Table 6. Bandgap of some solids
Material	Eg (eV)
thallium vanadium sulfide	1.8
TlS2	1.4